Measurements on CrS (298.15 K) yield a formation enthalpy of -150.5 kJ/mol.

By experiment, one obtains for PbCl2 (orthorhombic) a formation enthalpy of -359 kJ/mol.

By experiment, one obtains for SmF3(H2O) (298 K) a formation enthalpy of -1968 kJ/mol.

Measurements on WCl6 (298 K) yield a formation enthalpy of -602.5 kJ/mol.

Measurements on RuS2 (cubic, 298 K) yield a formation enthalpy of -205.9 kJ/mol.

Measurements on CuCl (298 K) yield a formation enthalpy of -136.8 kJ/mol.

By experiment, one obtains for SeO2 (tetragonal, 298 K) a formation enthalpy of -225.1 kJ/mol.

Measurements on PbO (yellow, 298.15 K) yield a formation enthalpy of -218.2 kJ/mol.

Measurements on Li3N (298 K) yield a formation enthalpy of -164.56 kJ/mol.

Measurements on Cu2Sb (298 K) yield a formation enthalpy of -12.6 kJ/mol.

Measurements on NbCl5 (298 K) yield a formation enthalpy of -797.5 kJ/mol.

Measurements on As2O3 yield a formation enthalpy of -655.7 kJ/mol.

Measurements on AlP (F-43m, zincblende, 298.15 K) yield a formation enthalpy of -164.4 kJ/mol.

Measurements on HfSi (298 K) yield a formation enthalpy of -142 kJ/mol.

By experiment, one obtains for NaCl (298 K) a formation enthalpy of -412.9 kJ/mol.

By experiment, one obtains for PbO (yellow, 298 K) a formation enthalpy of -217.3 kJ/mol.

By experiment, one obtains for LaI3 (298 K) a formation enthalpy of -656.9 kJ/mol.

Measurements on Cu(IO3)2(H2O) (298.15 K) yield a formation enthalpy of -690 kJ/mol.

Measurements on OsO4 yield a formation enthalpy of -394.1 kJ/mol.

By experiment, one obtains for Hg3N2 (298 K) a formation enthalpy of 16 kJ/mol.

By experiment, one obtains for FeO (wustite, 298 K) a formation enthalpy of -272 kJ/mol.

By experiment, one obtains for Al6Si2O13 (mullite, 298 K) a formation enthalpy of -6823.6 kJ/mol.

Measurements on CoS2 (cattierite, 298 K) yield a formation enthalpy of -140.2 kJ/mol.

By experiment, one obtains for PdH0.7 a formation enthalpy of -14.4 kJ/mol.